When Pr2O3 (cubic, theoretical density) is measured, the density is 6.32 g/cm³.

When KF (Fm-3m, halite type, X-ray density) is measured, the density is 2.524 g/cm³.

When H2O (R-3c, ice IV, metastable, at 1 atm, 110 K) is measured, the density is 1.272 g/cm³.

When CsBr (180 K) is measured, the density is 4.5069 g/cm³.